{"formula": "MnSO4 (Cmcm, α, X-ray density)", "source": "lab-measured", "density [g/cm³]": 3.5}
{"formula": "HgS (metacinnabar, specific gravity of mineral)", "source": "lab-measured", "density [g/cm³]": 7.7}
{"formula": "FeOOH (Pnma, goethite (α), natural mineral)", "source": "lab-measured", "density [g/cm³]": 4.3}
{"formula": "TlCr(SO4)2(H2O)12 (alum)", "source": "lab-measured", "density [g/cm³]": 2.4}
{"formula": "CuScSe2 (P-3, trigonal)", "source": "lab-measured", "density [g/cm³]": 5.4}
{"formula": "MgSiO3 (Pbcn, protoenstatite, theoretical density from lattice parameters)", "source": "lab-measured", "density [g/cm³]": 3.1}
{"formula": "Eu (298 K)", "source": "lab-measured", "density [g/cm³]": 5.3}
{"formula": "Cu3(SO3)2(H2O)2", "source": "lab-measured", "density [g/cm³]": 3.6}